Experimental results

| compound | heat capacity [J/(mol K)], experimental |
|---|---|
| PbO2 (298 K) | 62.89 |
| SiC (α, wurtzite type) | 27.6 |
| Y2Zr2O7 (298 K) | 215.03 |
| BaSO4 (273 K) | 105.54 |
| ZnCl2 | 77.67 |
| Sc (hexagonal close packed, 298 K) | 25.5 |
| NaAlSi3O8 (albite, 298 K) | 203 |
| NbB2 (P6/mmm, ε, AlB2 type) | 48 |
| BeO (P63mc, bromellite, 298.15 K) | 25.565 |
| S (β monoclinic, 298 K) | 23.6 |
| BiAsO4 (298.15 K) | 121.12 |
| CaSO4 (anhydrite, 298 K) | 97.65 |
| Bi4Ta2O11 (298.15 K) | 363.2 |
| As (R-3m, α, 298 K) | 24.6 |
| SiO2 (amorphous, film, TEOS-deposited oxide) | 50.4 |
| Pb (273 K) | 26.02 |
| Yb (fcc, 273 K) | 25.1 |
| TaC0.96 (Fm-3m, B1, disordered carbon vacancies, 300 K) | 36.66 |
| U (mean value, about room temperature to 100 C) | 27.9 |
| Pb (283 to 321 K) | 27.3 |
| KI (fcc, 298 K) | 52.9 |
| Fe3O4 (magnetite, 273 K) | 139 |
| SiO2 (300 K) | 43.8 |
| Ag2CrO4 (Pnma, orthorhombic, 298.15 K) | 142.1 |
| Ni (fcc, 273 to 373 K) | 26.5 |
| Fe (mean over 0-100 C, 273 to 373 K) | 25.1 |
| CdCl2 (298 K) | 74.7 |
| Li (Im-3m, bcc) | 24.4 |
| S (yellow, 293 K) | 23.5 |
| W (mean over 0-100 C, 273 to 373 K) | 26.2 |
| CoAsS (mean over range, 283 to 373 K) | 68.7 |
| C (graphite, 273 K) | 7.54 |